Q: What Seebeck coefficient has been measured for W (200 K)?
A: -1.4 μV/K.

Q: What Seebeck coefficient has been measured for V (150 K)?
A: 1.5 μV/K.

Task: give the experimental result for Pd (573.1 K).
Answer: Seebeck coefficient -19 μV/K

Q: What Seebeck coefficient has been measured for W (373 K)?
A: 4.2 μV/K.

Q: What Seebeck coefficient has been measured for WC?
A: -23 μV/K.

Task: give the experimental result for Co3S4 (Fd-3m, spinel, 298 K).
Answer: Seebeck coefficient 4.8 μV/K

Task: give the experimental result for Ti (100 K).
Answer: Seebeck coefficient -2 μV/K

Q: What Seebeck coefficient has been measured for Tb (older Pb reference scale, 300 K)?
A: -0.9 μV/K.

Task: give the experimental result for La2.39Ca0.638Te4 (polycrystal, 1.4e+21 carriers per cm³, 298 K).
Answer: Seebeck coefficient -35 μV/K

Q: What Seebeck coefficient has been measured for CdSb (polycrystal, 6.3e+18 carriers per cm³, p-type, 0.1% Ag doped, carrier density at 90 K, 298 K)?
A: 280 μV/K.

Q: What Seebeck coefficient has been measured for Y (older Pb reference scale, in the basal plane, 200 K)?
A: -1.9 μV/K.

Task: give the experimental result for Tl2Ba2Ca0.95Y0.05Cu1.96Co0.04O8 (ceramic, Tl-2212, nominal cations, 300 K).
Answer: Seebeck coefficient 3.7 μV/K